Experimental results

Experiment gives SiC (maximum, doped during sublimation growth, for Sb) a solid solubility of 8e+15 per cm³. Experiments find that Ge (maximum, for Cu, 1148 K) has a solid solubility of 3.5e+16 per cm³. Experiments find that Si (approximate solid-solubility limit, for Sb) has a solid solubility of 4e+19 per cm³. Experiments find that SiC (P63mc, (0001) face, 6H, carbon face, for Ga, 2073 K) has a solid solubility of 3e+18 per cm³. Experiment gives Ge (maximum, for Zn) a solid solubility of 2.5e+18 per cm³. Experiments find that Si (Si doped with 8e19 B per cm3, for Co, 973 K) has a solid solubility of 1.5e+13 per cm³. Experiments find that Ge (for Cu, 873 K) has a solid solubility of 5e+14 per cm³. Experiments find that Ge (maximum, for In) has a solid solubility of 4e+18 per cm³. Experiments find that CdTe (at maximum Cd pressure (Cd saturation), for Tl, 1170 K) has a solid solubility of 6.3e+17 per cm³. Experiments find that Si (maximum, for Ni) has a solid solubility of 8e+17 per cm³. Experiments find that Ge (maximum, for As) has a solid solubility of 8.1e+19 per cm³. Experiments find that InAs (codoped, Zn/S = 1:3, total Zn + S, for Zn + S, 1073 K) has a solid solubility of 4.3e+20 per cm³. Experiments find that CdTe (maximum, n-type, pre-annealed under maximal Cd pressure, for Ag, 1066 K) has a solid solubility of 3.4e+19 per cm³. Experiments find that Si (maximum, for As, 1373 to 1573 K) has a solid solubility of 2e+21 per cm³. Experiment gives SiC (P63mc, (0001) face, 6H, silicon face, for B, 2073 K) a solid solubility of 4.8e+19 per cm³. Experiments find that Si (at high temperature near the melting point, for As) has a solid solubility of 1.8e+21 per cm³. Experiment gives GaAs (maximum, for Cr) a solid solubility of 2e+17 per cm³. Experiments find that GeTe (low-temperature modification, approximate value, for Cu, 573 K) has a solid solubility of 5.6e+20 per cm³. Experiment gives Ge (maximum (retrograde), equilibrium, for Sn) a solid solubility of 5e+20 per cm³. Experiment gives Si (for As, 1373 K) a solid solubility of 1.5e+21 per cm³. Experiment gives Si (maximum, for P) a solid solubility of 1.3e+21 per cm³. Experiments find that PbTe (maximum, excess Te over stoichiometry, approximate temperature, for Te, 1048 K) has a solid solubility of 7.6e+18 per cm³. Experiment gives InAs (co-doped, Zn/S = 1:3, for Zn+S, 1173 K) a solid solubility of 1.15e+21 per cm³. Experiment gives Si (interstitial solubility, for Co, 1373 K) a solid solubility of 8e+15 per cm³. Experiments find that Si (electrically active limit, from carrier concentration, for P, 973 K) has a solid solubility of 2.7e+20 per cm³. Experiment gives Si (for Sb, 1080 K) a solid solubility of 3.1e+19 per cm³. Experiments find that Si (maximum As concentration, for As, 1073 K) has a solid solubility of 1.6e+20 per cm³. Experiment gives SiC (for P) a solid solubility of 1e+21 per cm³. Experiment gives SiC (solubility limit, for Ti) a solid solubility of 3.3e+17 per cm³. Experiment gives GaAs (maximum, along GaAs-Zn3As2 section, at eutectic temperature, for Zn, 1205 K) a solid solubility of 5.5e+20 per cm³. Experiments find that SiC (maximum, doped during sublimation growth, for Mo) has a solid solubility of 3.5e+17 per cm³. Experiment gives Si (maximum, for P) a solid solubility of 1.5e+21 per cm³.